{"formula": "C (Fd-3m, diamond, natural diamond)", "source": "experimental", "refractive index": 2.4}
{"formula": "Na3H(SO4)2 (at 589 nm, least principal value)", "source": "experimental", "refractive index": 1.5}
{"formula": "CaF2 (at 1000 nm)", "source": "experimental", "refractive index": 1.4}
{"formula": "CaMn(HAsO4)2(H2O)2 (at 589 nm, middle principal value)", "source": "experimental", "refractive index": 1.6}